In the laboratory, CuP2 (CuP2 type) shows a unit cell of a = 5.802 Å, b = 4.807 Å, c = 7.523 Å.
According to lab measurements, H0.76NbS2 (P63/mmc) has a unit cell of a = 3.34 Å, c = 12.39 Å.
In the laboratory, Ga (orthorhombic, 298 K) shows a unit cell of a = 4.51 Å.
According to lab measurements, NbO2 (I41/a, low-temperature tetragonal) has a unit cell of c = 5.982 Å.
In the laboratory, Na2PrO3 (β, hexagonal cell, symmetry listed as hexagonal (monoclinic)) shows a unit cell of a = 3.406 Å, c = 16.44 Å.
In the laboratory, Zr (Im-3m, β, bcc, 1140 K) shows a unit cell of a = 3.61 Å.
According to lab measurements, LiAl5O8 (cubic primitive, low-temperature form, stable below 1295 C) has a unit cell of a = 7.907 Å.
According to lab measurements, Bi2Te3 (hexagonal cell) has a unit cell of a = 4.383 Å, c = 30.487 Å.
According to lab measurements, RbF (fcc, extrapolated from room temperature to static limit, zero-point motion removed, 0 K) has a unit cell of a = 5.59 Å.
According to lab measurements, AgCd (β', cP2) has a unit cell of a = 3.34 Å.
In the laboratory, Al13Co4 (orthorhombic tau^2-Al13Co4 (III)) shows a unit cell of a = 52 Å, b = 8.1 Å, c = 38 Å.
According to lab measurements, MgPo (P63/mmc, NiAs type) has a unit cell of a = 4.34 Å.
In the laboratory, K2SO4 (arcanite (β)) shows a unit cell of a = 7.476 Å, b = 10.071 Å, c = 5.763 Å.
According to lab measurements, ErCoO3 (orthorhombic) has a unit cell of a = 5.12 Å, b = 5.416 Å, c = 7.34 Å.
According to lab measurements, Pr3Ru4Al12 (P63/mmc, Gd3Ru4Al12 type) has a unit cell of a = 8.869 Å, c = 9.633 Å.
In the laboratory, SrVF5 (SrFeF5 type) shows a unit cell of a = 7.01 Å, b = 7.19 Å, c = 14.517 Å.
According to lab measurements, TiPt8 (tI18) has a unit cell of a = 8.312 Å, c = 3.897 Å.
According to lab measurements, KCl (doped with 0.24% Mn, as grown, excess Mn at dislocations, 298 K) has a unit cell of a = 6.295 Å.
According to lab measurements, Pb8O4(OH)2(S2O3)3 (boojumite, orthorhombic) has a unit cell of a = 14.01 Å, b = 20.553 Å, c = 7.267 Å.
In the laboratory, Zn3(VO4)2 (α) shows a unit cell of a = 8.299 Å, b = 11.528 Å, c = 6.112 Å.
According to lab measurements, TiSe2 (P-3m1) has a unit cell of a = 3.533 Å.
In the laboratory, Mo8O23 (average structure) shows a unit cell of a = 16.88 Å, b = 4.052 Å, c = 13.39 Å.
According to lab measurements, TiOsP (P-62m, ordered Fe2P type) has a unit cell of a = 6.285 Å, c = 3.625 Å.
According to lab measurements, SmAlO3 (GdFeO3 type) has a unit cell of a = 5.285 Å, b = 5.29 Å, c = 7.473 Å.
According to lab measurements, NaMnF4 (70 K) has a unit cell of a = 5.76 Å, b = 4.892 Å, c = 5.755 Å.
In the laboratory, CdP4 (monoclinic, 300 K) shows a unit cell of a = 5.27 Å, b = 5.19 Å, c = 7.66 Å.
In the laboratory, CoSb (P63/mmc, NiAs type) shows a unit cell of a = 3.87 Å, c = 5.19 Å.
In the laboratory, Ag2O (P-3m1, CdI2 type, phase obtained at high temperature and pressure) shows a unit cell of a = 3.072 Å, c = 4.941 Å.
According to lab measurements, Sr0.835Mg0.67Al10.33O17 (β''-Al2O3) has a unit cell of a = 5.61 Å, c = 33.72 Å.
In the laboratory, Ir2Ga1.8Ge1.2 (orthorhombic Ru2Ge3 type) shows a unit cell of a = 11.444 Å, b = 9.36 Å, c = 5.722 Å.
In the laboratory, Mo (99.95% purity, 298 K) shows a unit cell of a = 3.147 Å.
In the laboratory, DyOI (P4/nmm, PbFCl type) shows a unit cell of a = 3.936 Å, c = 9.183 Å.